Experiments find that Sm2SiO4Te (monoclinic, calculated from X-ray cell, 153 K) has a density of 6.5 g/cm³.

Experiment gives LuBr3 (R-3, Ce-doped, 0.76 mol%) a density of 5.17 g/cm³.

Experiments find that Ti3Sn has a density of 6 g/cm³.

Experiment gives Ca3Ga2N4 (α, monoclinic) a density of 4.211 g/cm³.

Experiments find that Ni(NH3)6(ClO3)2 has a density of 1.52 g/cm³.

Experiment gives Mg2Al4Si5O18 (specific gravity) a density of 2.51 g/cm³.

Experiments find that Mg6Cr2(OH)16CO3(H2O)4 (barbertonite, calculated from lattice constants) has a density of 2.11 g/cm³.

Experiments find that Fe4(PO4)3(OH)3(H2O)5 (tinticite, measured specific gravity) has a density of 2.94 g/cm³.

Experiment gives (SbO)2WO4 (P21212, tungstibite) a density of 6.9 g/cm³.

Experiments find that B4C (printed as relative density) has a density of 2.52 g/cm³.

Experiments find that BeAl2O4 (Pnma, chrysoberyl, approximate specific gravity of mineral) has a density of 3.74 g/cm³.

Experiment gives Cr2As (tetragonal, 298 K) a density of 7.04 g/cm³.